| Compound | E_g (eV) |
|---|---|
| KSr₄B₃O₉ | 3.91 |
| boron trisulfide (B₂S₃) | 3.7 |